Experiment gives Mg (polycrystal, >99% pure, annealed, 298 K) a Poisson's ratio of 0.29.

Experiment gives ZnO a Poisson's ratio of 0.34.

Experiments find that Al (isotropic elastic moduli) has a Poisson's ratio of 0.34.

Experiment gives Ti (commercially pure, grade 1, 298 K) a Poisson's ratio of 0.34.

Experiment gives Au (99.8% purity, 298 K) a Poisson's ratio of 0.42.

Experiment gives Al2O3 (-S13/S11, stress along a, contraction along c, along a, 298 K) a Poisson's ratio of 0.15.

Experiments find that CsI (Pm-3m, CsCl type, Hill average of measured single-crystal constants, 295 K) has a Poisson's ratio of 0.25.

Experiments find that Pt (fcc, 293 K) has a Poisson's ratio of 0.39.

Experiment gives Ag (polycrystal, annealed, commercial purity) a Poisson's ratio of 0.37.

Experiments find that Cu (polycrystal, electrolytic tough pitch C11000, 298 K) has a Poisson's ratio of 0.33.

Experiment gives ZrC (polycrystal, cubic, 293 K) a Poisson's ratio of 0.2.

Experiment gives Au (298 K) a Poisson's ratio of 0.45.